Values from experiment

- Nd(Co0.56Fe0.44)9Si2 (I41/amd, polycrystal, BaCd11-derived tetragonal, along c): unit cell (lab-measured) c = 6.408 Å
- Pb0.884Cd0.116Te (powder, smoothed fit to measured a(T), 200 K): unit cell (lab-measured) a = 6.398 Å
- K2Mn3(AsO4)3: unit cell (lab-measured) a = 12.49 Å, b = 13.013 Å, c = 6.888 Å
- Ge2Sb2Te5 (trigonal): unit cell (lab-measured) a = 4.226 Å
- Cu21Zn79 (ε, 293 K): unit cell (lab-measured) a = 2.74 Å, c = 4.27 Å
- Ca2SiO4 (α'_L, stabilized with Sr): unit cell (lab-measured) a = 20.871 Å, b = 9.496 Å, c = 5.6 Å
- BaBeF4 (α, BaSO4 type): unit cell (lab-measured) a = 8.87 Å, b = 5.3 Å, c = 7.02 Å
- NH4Co(PO3)3 (P-6c2, powder, benitoite type): unit cell (lab-measured) a = 6.695 Å, c = 9.819 Å
- Cu2Pb2(SeO4)(SeO3)(OH)4 (schmiederite): unit cell (lab-measured) a = 9.92 Å
- Tl3AsSe3 (R3m): unit cell (lab-measured) a = 9.87 Å, c = 7.094 Å
- MnSeO4 (α, NiSO4 type): unit cell (lab-measured) a = 5.48 Å
- Li2SnF6 (P-31m, α, Li2ZrF6 type, prepared at high pressure): unit cell (lab-measured) c = 4.55 Å